CaMg(CO3)2 (dolomite, approximate, 298 K) by measurement -> density 2.9 g/cm³
KDyO2 (R-3m, α-NaFeO2 type) by measurement -> density 6.01 g/cm³
BaLi0.5Re0.5O3 (perovskite, X-ray density) by measurement -> density 6.998 g/cm³
Ni by measurement -> density 8.7939 g/cm³